Reported measurements

formula & method & unit cell \\
\hline
CdTe (β, cubic) & experiment & a = 6.48 Å \\
VH2 (fcc) & experiment & a = 4.271 Å \\
MgSe (Fm-3m, rock-salt) & experiment & a = 5.452 Å \\
CsI (Pm-3m, CsCl type, 288 K) & experiment & a = 4.561 Å \\
Ru3Be10 (body-centred cubic) & experiment & a = 11.03 Å \\
Nd1.845Ce0.155CuO4.00 (ceramic, annealed 40 h in argon, weak impurity peaks) & experiment & a = 3.948 Å, c = 12.078 Å \\
UN (Fm-3m, B1) & experiment & a = 4.887 Å \\
C (diamond, 298 K) & experiment & a = 3.57 Å \\
SiO2 (Fd-3m, cristobalite (C9 type)) & experiment & a = 7.12 Å \\
Mn (α, cubic, 58 atoms per cell) & experiment & a = 8.894 Å \\
Li4SnSe4 (orthorhombic) & experiment & a = 14.931 Å, b = 8.222 Å, c = 6.599 Å \\
Zr (BCC, above 862 C) & experiment & a = 3.609 Å \\
Mg17Al12 (I-43m, α-Mn type (A12)) & experiment & a = 10.52 Å \\
Zr3N4 (I-43d, cubic, Th3P4 type) & experiment & a = 6.74 Å \\
(Na2O)1.29(Al2O3)11 (P63/mmc, beta alumina) & experiment & a = 5.594 Å, c = 22.53 Å \\
Co (cubic, 898 K) & experiment & a = 3.589 Å \\